composition & method & linear thermal expansion coefficient [10⁻⁶/K] \\
\hline
Zr (along c, 300 K) & experiment & 7.36 \\
Ga2O3 (β, mean, below room temperature, along [001]) & experiment & 4.2 \\
LiTaO3 (linear term of quadratic fit about 25 C, along c, 298 K) & experiment & 2.2 \\
Tm (in the basal plane, 600 K) & experiment & 12 \\
Al (773 K) & experiment & 31.7 \\
Mo (approximate value) & experiment & 5 \\
Cu (100 K) & experiment & 10.3 \\
Au (mean up to 100 C) & experiment & 14.3 \\
SiC (ceramic, direct-sintered, bulk density 3.10 g/cm3) & experiment & 4.4 \\
BeO (ceramic, 99.5% pure, 293 to 473 K) & experiment & 5.8 \\
TiNi (martensite, near-equiatomic shape-memory alloy) & experiment & 6.6 \\
S (rhombic, 300 K) & experiment & 64.1 \\
MgMnSiO4 (olivine, along a, 293 to 1273 K) & experiment & 11 \\
As2S3 (amorphous) & experiment & 26.1 \\
U (β, along a, 935 to 1045 K) & experiment & 22.8 \\
Cr3C2 (Pnma, orthorhombic D5_10 type, 298 to 773 K) & experiment & 8 \\